[measured] GaP (F-43m, zinc blende, 298 K): zone-centre LO phonon = 12.06 THz
[measured] GaAs (coherent phonon oscillation, photoexcited at 1e18 carriers per cm3): zone-centre LO phonon = 8.8 THz
[measured] InP (298 K): zone-centre LO phonon = 10.34 THz
[measured] AlSb (cubic): zone-centre LO phonon = 10.19 THz